{"formula": "ThB6 (Pm-3m, CaB6 type)", "source": "experimental", "unit cell": "a = 4.11 Å"}
{"formula": "NpS", "source": "experimental", "unit cell": "a = 5.527 Å"}
{"formula": "LaMg3 (cubic)", "source": "experimental", "unit cell": "a = 7.478 Å"}
{"formula": "CuGe2P3 (298 K)", "source": "experimental", "unit cell": "a = 5.375 Å"}
{"formula": "(H3O(H2O)3)2Tc6Br11", "source": "experimental", "unit cell": "a = 9.258 Å, b = 9.211 Å, c = 17.437 Å"}
{"formula": "Hg3Se2Cl2 (I213, cubic)", "source": "experimental", "unit cell": "a = 9.06 Å"}
{"formula": "ZrMn2Zn20 (Fd-3m, powder)", "source": "experimental", "unit cell": "a = 14.033 Å"}
{"formula": "PrNi2 (Fd-3m, C15 Laves (MgCu2 type))", "source": "experimental", "unit cell": "a = 7.29 Å"}
{"formula": "TbRh3B2 (ErIr3B2 type)", "source": "experimental", "unit cell": "a = 5.39 Å, b = 9.335 Å, c = 3.1 Å"}
{"formula": "KCeS2 (R-3m, α-NaFeO2 type)", "source": "experimental", "unit cell": "a = 4.223 Å, c = 21.8 Å"}
{"formula": "GdIn3 (Pm-3m, AuCu3 type)", "source": "experimental", "unit cell": "a = 4.61 Å"}
{"formula": "Ba2K(PO3)5", "source": "experimental", "unit cell": "a = 8.646 Å, b = 7.329 Å, c = 13.884 Å"}
{"formula": "Rb3PaF8 (Fm-3m, fcc)", "source": "experimental", "unit cell": "a = 9.6 Å"}
{"formula": "In2Te3 (F-43m, sphalerite, high-temperature form, 298 K)", "source": "experimental", "unit cell": "a = 6.15 Å"}
{"formula": "Tm2WO2.93N2.05 (Fm-3m, powder, defect fluorite)", "source": "experimental", "unit cell": "a = 5.178 Å"}
{"formula": "Ta6Cl15 (Ia-3d)", "source": "experimental", "unit cell": "a = 20.28 Å"}
{"formula": "(H3PO4)2(H2O) (P21/a setting)", "source": "experimental", "unit cell": "a = 7.94 Å, b = 12.94 Å"}
{"formula": "NaWO3 (perovskite, cubic perovskite cell)", "source": "experimental", "unit cell": "a = 3.84 Å"}
{"formula": "Cs2NH4GaF6 (Fm-3m, cubic elpasolite)", "source": "experimental", "unit cell": "a = 9.206 Å"}
{"formula": "Hg0.2Pb0.8 (Fm-3m, fcc solid solution)", "source": "experimental", "unit cell": "a = 4.87 Å"}
{"formula": "Cr4(P2O7)3", "source": "experimental", "unit cell": "a = 7.26 Å, b = 9.38 Å, c = 21 Å"}
{"formula": "Fe2Cr0.96Mn0.04Al (powder, B2 type, disordered, Heusler-type cell, twice the B2 cell edge, 298 K)", "source": "experimental", "unit cell": "a = 5.843 Å"}
{"formula": "TiH1.85 (Fm-3m, fcc, after hydrogen evacuation at 100 C)", "source": "experimental", "unit cell": "a = 4.454 Å"}
{"formula": "H4SiMo12O40(H2O)14 (triclinic)", "source": "experimental", "unit cell": "a = 20.25 Å, b = 19.29 Å, c = 22.54 Å"}
{"formula": "Eu3Ga2", "source": "experimental", "unit cell": "a = 8.68 Å, b = 8.491 Å, c = 8.658 Å"}
{"formula": "OsSbSe (arsenopyrite type, 298 K)", "source": "experimental", "unit cell": "c = 6.42 Å"}
{"formula": "Na0.064Si (Fd-3m, powder, type II clathrate)", "source": "experimental", "unit cell": "a = 14.62 Å"}
{"formula": "(NH4)2Mg2(SO4)3 (P213, efremovite)", "source": "experimental", "unit cell": "a = 9.99 Å"}
{"formula": "LiF (fcc, extrapolated from room temperature to static limit, zero-point motion removed, 0 K)", "source": "experimental", "unit cell": "a = 3.99 Å"}
{"formula": "PuOCl (P4/nmm, PbFCl type)", "source": "experimental", "unit cell": "c = 6.779 Å"}
{"formula": "ZrI3 (β-TiCl3 type)", "source": "experimental", "unit cell": "a = 7.25 Å"}
{"formula": "PbSb2S4 (orthorhombic)", "source": "experimental", "unit cell": "a = 6.38 Å, b = 3.82 Å, c = 14.56 Å"}